Values from experiment

## ZrCl4 (ZrCl4 type, shortest (terminal) of three M-X distances in the MX6 octahedron, for Zr-Cl)
Measured results
bond length: 2.307 Å

## AuF3 (bridging F, for Au-F)
Measured results
bond length: 2.04 Å

## CdF2 (Fm-3m, fluorite, for Cd-F)
Measured results
bond length: 2.333 Å

## Mg2GeO4 (Pnma, olivine type, T-O(2) bond of tetrahedron, for Ge-O)
Measured results
bond length: 1.783 Å

## U3Si2 (P4/mbm, U3Si2 type, tetragonal, for U-Si)
Measured results
bond length: 2.9 Å

## PbSe (Fm-3m, NaCl type, for Pb-Se)
Measured results
bond length: 3.07 Å

## Pd4Se (P-421c, shorter of two Pd-Se distances, for Pd-Se)
Measured results
bond length: 2.46 Å

## Tl2Ba2CaCu2O8 (2212, to O1 site, for Ba-O, 160 K)
Measured results
bond length: 2.789 Å

## K2S3 (Cmc21, for K-K)
Measured results
bond length: 3.59 Å

## NH4F (P63mc, wurtzite, N to F distance across N-H...F hydrogen bond, for N-F)
Measured results
bond length: 2.71 Å

## BaMgSi (P4/nmm, anti-PbFCl type, for Mg-Si)
Measured results
bond length: 2.82 Å

## Ba3Al3P5 (R-3c, Ba3-P1 bond, for Ba-P)
Measured results
bond length: 3.154 Å

## Mo2S3 (metal-metal chains in half-occupied metal layers, for Mo-Mo)
Measured results
bond length: 2.87 Å

## B2O3 (Cmc21, to two-coordinate O, for B-O)
Measured results
bond length: 1.373 Å

## ZrCo6Ge6 (P6/mmm, for Zr-Co)
Measured results
bond length: 3.19 Å

## Ni40Nb60 (amorphous, for Ni-Ni)
Measured results
bond length: 2.5 Å

## Co (P63/mmc, powder, hcp, fitted with hcp model, for Co-Co)
Measured results
bond length: 2.484 Å

## Sm0.75Y0.25S (mixed-valent phase, for Sm-S, 300 K)
Measured results
bond length: 2.84 Å

## Zn2P2O7 (C2/c, α, to bridging oxygen, second (staggered) anion, for P-O, 298 K)
Measured results
bond length: 1.6 Å

## Cu(OH)Cl (P21/c, monoclinic, for Cu-O)
Measured results
bond length: 2.01 Å

## Xe2SO3F3AsF6 (P21/c, for S-F)
Measured results
bond length: 1.53 Å

## Cr2(NH3)9(H2O)(OH)Cl5(H2O)3 (C2/c, bridging hydroxide, for Cr-O)
Measured results
bond length: 1.983 Å

## HIO3 (α, shortest of three intraionic distances, for I-O)
Measured results
bond length: 1.8 Å

## Ho3Fe5O12 (Ia-3d, garnet, octahedral Fe site, for Fe-O, 673 K)
Measured results
bond length: 2.018 Å

## Mg2SiO4 (β, mean over SiO4 tetrahedron, for Si-O)
Measured results
bond length: 1.64 Å

## Si0.5Ge0.5 (Fd-3m, diamond, mean distance in 1:1 solid solution)
Measured results
bond length: 2.4 Å

## KMnF3 (perovskite, for Mn-F)
Measured results
bond length: 2.09 Å

## IF5 (basal F of square-pyramidal molecule, for I-F)
Measured results
bond length: 1.89 Å

## Ca2(PO4)Cl (mean over PO4 tetrahedra, for P-O)
Measured results
bond length: 1.541 Å

## Bi (three nearest neighbours, three more further away, for Bi-Bi)
Measured results
bond length: 3.1 Å

## ZrSi2 (Cmcm, ZrSi2 type, for Zr-Si)
Measured results
bond length: 2.71 Å

## Ca(OH)2 (CdX2 type, for Ca-O)
Measured results
bond length: 2.369 Å